Laboratory data

By experiment, one obtains for YBa2Cu3O7 (ceramic, orthorhombic YBa2Cu3O7 type) a unit cell of a = 3.83 Å, b = 3.89 Å, c = 11.68 Å.
Measurements on TiFe2 (P63/mmc, MgZn2 type) yield a unit cell of a = 4.78 Å, c = 7.76 Å.
Measurements on YbRu3B2 (P6/mmm, hexagonal CeCo3B2 type) yield a unit cell of c = 3 Å.
Measurements on Ti0.55Ru0.45 (Pm-3m, CsCl type) yield a unit cell of a = 3.08 Å.
By experiment, one obtains for K4Sn3Se8 (orthorhombic) a unit cell of b = 8.19 Å.
By experiment, one obtains for BN (hexagonal, 298 K) a unit cell of a = 2.5 Å, c = 6.66 Å.
Measurements on (ZrO2)0.9(Y2O3)0.1 (cubic fluorite) yield a unit cell of a = 5.14 Å.
Measurements on Nb0.625Pt0.375 (P42/mnm, sigma, about 37.5 at.% Pt, quenched from 1000 C) yield a unit cell of a = 9.89 Å, c = 5.11 Å.